formula, source, Young's modulus [GPa]
"SiC (whiskers, along their axis)", measured, 480
"Bi (rhombohedral, 293 K)", measured, 34
"AlN (ceramic, hot isostatically pressed)", measured, 320
Rb, measured, 2.3
"FeCO3 (film, siderite, average, polycrystalline corrosion scale grown on carbon steel, 298 K)", measured, 125
"BeO (ceramic, 1273 K)", measured, 338
Pt0.899Ir0.101 (298 K), measured, 202
Al (film), measured, 80
"Pd77.5Ni6Si16.5 (amorphous, using estimated density, 298 K)", measured, 90
"Si (in (100) plane, along [011])", measured, 169
"Al2O3 (ceramic, 99.9% pure, 298 K)", measured, 386
"Au (polycrystal, random grain orientation)", measured, 80